Reported measurements

When PtSb2 (Pa-3, cubic, ellipsoid parallel mass, longitudinal) is measured, the hole mass is 0.168 m_e.
When PbSe (Fm-3m, NaCl structure, L-point valley, band-edge mass, longitudinal) is measured, the hole mass is 0.0655 m_e.
When PbTe (rock salt) is measured, the hole mass is 0.2 m_e.
Researchers measured InP (heavy holes, 300 K) and found that its hole mass is 0.56 m_e.
When InSb (heavy hole, along [111], 20 K) is measured, the hole mass is 0.44 m_e.
When GaN (P63mc, film, wurtzite, 300 K) is measured, the hole mass is 0.6 m_e.
Researchers measured PbTe (Fm-3m, rock-salt, longitudinal) and found that its hole mass is 0.31 m_e.
Researchers measured MoS2 (monolayer) and found that its hole mass is 0.6 m_e.
Researchers measured PbSe (Fm-3m, NaCl structure, L-point valley, band-edge mass, transverse) and found that its hole mass is 0.036 m_e.
Researchers measured Ge (Fd-3m, diamond, approximate, anisotropy neglected, heavy holes) and found that its hole mass is 0.32 m_e.
Researchers measured PbSe (band curvature mass, multivalley, transverse, 298 K) and found that its hole mass is 0.047 m_e.
Researchers measured InAs (average over warped surface, light holes) and found that its hole mass is 0.026 m_e.
When InSb (cyclotron mass, p-type, along [100], 10 to 65 K) is measured, the hole mass is 0.34 m_e.
Researchers measured SiC (hexagonal, 300 K) and found that its hole mass is 1.2 m_e.
Researchers measured PbSe (low temperature, longitudinal) and found that its hole mass is 0.068 m_e.
When PbTe (halite, density-of-states) is measured, the hole mass is 0.14 m_e.
When GaSb (density-of-states) is measured, the hole mass is 0.34 m_e.
Researchers measured GaN (P63mc, wurtzite, heavy hole, in the basal plane) and found that its hole mass is 0.42 m_e.
Researchers measured InSb (heavy holes, 300 K) and found that its hole mass is 0.4 m_e.
Researchers measured ZnS (P63mc, wurtzite, in the basal plane) and found that its hole mass is 0.51 m_e.
When Cu2S (chalcocite, approximate) is measured, the hole mass is 1.5 m_e.
When CdTe (cubic (Td), light holes) is measured, the hole mass is 0.13 m_e.
When Ge (density-of-states, 300 K) is measured, the hole mass is 0.35 m_e.
When InP (heavy holes) is measured, the hole mass is 0.61 m_e.